composition, source, refractive index
MgF2 (at 2000 nm), experimental, 1.371
"Al2SiO5 (Pnma, at 589 nm, sillimanite, 0.021 Fe per formula unit, greatest principal value)", experimental, 1.6812
"Cu2(OH)3Cl (at 589 nm, botallackite, middle principal value)", experimental, 1.8
"NaKMnSi4O10 (P-1, manaksite, white light, greatest principal value)", experimental, 1.557
"Na3PO4(H2O)1 (at 589 nm, along c)", experimental, 1.522
"Zn3(AsO4)2(H2O)8 (at 589 nm, greatest principal value)", experimental, 1.671
Cu2O (cuprite), experimental, 2.8
"CaAl2(PO4)2(OH)2(H2O) (at 589 nm, gatumbaite, single value for anisotropic crystal)", experimental, 1.63
"MgPt(CN)4(H2O)7 (at 589 nm, in the basal plane, 298 K)", experimental, 1.5608
"Al(NO3)3(H2O)9 (at 589 nm, single value for a biaxial crystal)", experimental, 1.54
"Na0.5Ca0.5Al0.5Mg0.5Si2O6 (P2, at 589 nm, omphacite, least principal value)", experimental, 1.689
"SiO2 (quartz, approximate, visible light)", experimental, 1.54